Reported measurements

GaN (film, 3e+16 carriers per cm³, n-type HVPE film, unannealed Ni/Au contact, extrapolated to 0 K, fitted Richardson constant 4.44 A/cm2/K2, with Ni) by measurement -> Schottky barrier for electrons 0.908 eV
GaAs (film, 4e+14 carriers per cm³, n-type, control diode shielded from stray electrons, with Pt) by measurement -> Schottky barrier for electrons 0.99 eV
GaAs ((100) face, n-type, no interlayer, with Au) by measurement -> Schottky barrier for electrons 0.89 eV
SiC (P63mc, (0001) face, 4H, not annealed, with Ta) by measurement -> Schottky barrier for electrons 1.1 eV
Si ((111) face, n-type, with Mg) by measurement -> Schottky barrier for electrons 0.52 eV
SiC (P63mc, 4H, Si face, zero-field barrier, with Ni) by measurement -> Schottky barrier for electrons 1.3 eV
GaAs (n-type, no Ga interlayer, with Sb) by measurement -> Schottky barrier for electrons 0.81 eV
GaP (n-type, highest reported value, with Mg, 300 K) by measurement -> Schottky barrier for electrons 1.04 eV
GaAs ((100) face, n-type, 22 A Te interlayer, with Al) by measurement -> Schottky barrier for electrons 0.5 eV
Ge (effective barrier, lowered by dopant implantation after germanide and drive-in anneal, with NiGe) by measurement -> Schottky barrier for electrons 0.1 eV
SiC (3C, n-type, with Au, 300 K) by measurement -> Schottky barrier for electrons 1.15 eV
GaN (n-GaN, conventionally cleaned, Au-capped Pt, effective barrier, ideality factor 1.4-1.6, with Pt) by measurement -> Schottky barrier for electrons 0.99 eV